Measured properties

[experimental] Mg2Al4Si5O18 (polycrystal, cordierite, hexagonal cell, crystallised from glass at 1000 C, 2 h, 298 K): unit cell = a = 9.784 Å, c = 9.349 Å
[experimental] AlY2 (Co2Si type): unit cell = a = 6.59 Å, b = 5.12 Å, c = 9.3 Å
[experimental] K2Ca(CO3)2 (P63/mmc, fairchildite): unit cell = a = 5.294 Å, c = 13.355 Å
[experimental] K2((UO2)3O2(OH)3)2(H2O)7 (compreignacite): unit cell = a = 14.859 Å, b = 7.175 Å, c = 12.187 Å